{"formula": "Er2(SO4)3(H2O)8", "source": "measured", "density [g/cm³]": 3.217}
{"formula": "(NH4)2ZnCl4 (298 K)", "source": "measured", "density [g/cm³]": 1.879}